| Material | Bandgap (eV) |
|---|---|
| Ba0.6Sr0.4TiO3 | 3.1 |
| Sr₂GeGa₂S₆O | 3.15 |
| SrPt₂Sb₂ | 0 |
| SrEr₂S₄ | 3.54 |